Laboratory data

Li (cI2, 298 K) by measurement -> unit cell a = 3.509 Å
BeCsPO4 (high-temperature form, NH4LiSO4-type framework) by measurement -> unit cell a = 8.713 Å, b = 8.836 Å, c = 5.147 Å
Pb6(BO3)2(WO4)O2 by measurement -> unit cell a = 18.48 Å, b = 6.357 Å, c = 11.672 Å
NO2PtF6 (powder, cubic) by measurement -> unit cell a = 10.344 Å
YOCl (P4/nmm, PbFCl type) by measurement -> unit cell a = 3.903 Å, c = 6.597 Å
PtF6 (orthorhombic, low-temperature form) by measurement -> unit cell a = 9.55 Å, b = 8.71 Å, c = 5.03 Å
CoS (NiAs type) by measurement -> unit cell a = 3.374 Å, c = 5.187 Å
Pb3Sb8S15 (fülöppite) by measurement -> unit cell c = 16.934 Å
TiAg (P4/nmm, γCuTi type (B11), converted to the accepted unit cell) by measurement -> unit cell a = 2.9 Å, c = 8.15 Å
TiSe2 by measurement -> unit cell c = 6.008 Å
CaPtO3 (orthorhombic) by measurement -> unit cell a = 3.123 Å, b = 9.912 Å, c = 7.346 Å
BPO4 (tetragonal, hydrothermally grown) by measurement -> unit cell a = 4.338 Å, c = 6.651 Å
LiScMo3O8 (P3m1, powder) by measurement -> unit cell a = 5.724 Å, c = 4.943 Å
CuAlGeSe4 (tetragonal, cell with halved c axis) by measurement -> unit cell a = 5.566 Å, c = 5.389 Å
Mn (β, cubic, 298 K) by measurement -> unit cell a = 6.315 Å
UC0.14N0.86 (Fm-3m, NaCl type) by measurement -> unit cell a = 4.904 Å
Zn(ClO4)2(H2O)6 (P6/mmm) by measurement -> unit cell a = 15.62 Å, c = 5.22 Å
Cr3C2 (orthorhombic Pbnm) by measurement -> unit cell a = 11.47 Å, b = 5.545 Å, c = 2.83 Å
CeC2 (I4/mmm, CaC2 (C11) type, tetragonal, face-centred tetragonal cell) by measurement -> unit cell a = 5.49 Å, c = 6.49 Å
Th3.2Np0.8(PO4)4P2O7 (powder) by measurement -> unit cell a = 12.797 Å, b = 10.394 Å, c = 7.034 Å
Pb2Ga2S5 (orthorhombic) by measurement -> unit cell c = 11.018 Å
P4S7 (α, monoclinic) by measurement -> unit cell a = 8.9 Å, b = 17.44 Å, c = 6.78 Å
P2O5 (o'-(P2O5)∞ (orthorhombic)) by measurement -> unit cell a = 9.193 Å, b = 4.89 Å, c = 7.162 Å
TlBrO3 (R3m, KBrO3 type) by measurement -> unit cell a = 6.149 Å, c = 8.049 Å